Measured properties

compound	unit cell (lab-measured)
KClO3 (monoclinic)	a = 7.08 Å, b = 5.58 Å, c = 4.65 Å
HoAsO4 (I41/amd, zircon)	a = 7.05 Å, c = 6.32 Å
Al1.81N0.19O2.43 (γ, 19 mol% AlN)	a = 7.93 Å
FeAsS (arsenopyrite, natural crystal, slightly As-rich)	b = 5.67 Å
Fe1.8Ge (P63/mmc, B8)	a = 4.03 Å, c = 5.02 Å
SrRh2 (Fd-3m, MgCu2 type, melted in iron crucible under helium)	a = 7.71 Å
Tl8Sn2Te6 (powder, tetragonal, 298 K)	a = 8.85 Å, c = 13.06 Å
(NH4)2SiF6 (bararite)	a = 5.77 Å, c = 4.78 Å
NpF4 (monoclinic)	a = 12.7 Å
SrNH	a = 5.46 Å
LiPb2(PO3)5	a = 12.29 Å, b = 9.69 Å, c = 5.52 Å
Ti3Li2MnO8 (ordered spinel)	a = 8.44 Å
H2O (ice VI, quenched, metastable at 1 atm, 98 K)	a = 6.27 Å, c = 5.79 Å
Cu3Sb (Fm-3m, D0_3, high-temperature phase, above 400 C)	a = 6 Å
KAl2(AlSi3)O10(OH)2 (muscovite 2M1)	a = 5.19 Å, b = 9.02 Å, c = 20.05 Å
LiCu1.5Ge0.5 (Fd-3m, MgCu2 type)	a = 7.06 Å